compound, source, isomer shift [mm/s]
"Fe2Si2O6 (ferrosilite, Fe2+ at M1 site, relative to metallic iron, for Fe, 298 K)", experimental, 1.2
"SnF2 (α, relative to CaSnO3, for Sn)", experimental, 3.5
"Zn0.95Fe0.05S (sphalerite, centre shift vs Fe, tetrahedral Fe2+, for Fe, 298 K)", experimental, 0.67
"Fe0.651Ni0.349 (fcc, against alpha-Fe, low-field component, for Fe, 298 K)", experimental, 0.009
"Pt (dilute Au impurity in host (197Pt-doped), relative to Au metal, for Au, 4.2 K)", experimental, 1.2
"Fe(BF4)2(H2O)6 (relative to iron metal, deuterated, for Fe, 100 K)", experimental, 1.2
"I2Cl6 (against ZnTe source, for I)", experimental, 3.5
"FeZrO(SO4)2(H2O)8 (relative to Fe metal, for Fe, 300 K)", experimental, 1.2
"GdFe3 (R-3m, PuNi3 type, h1 site, relative to sodium nitroprusside, for Fe, 4.2 K)", experimental, 0.3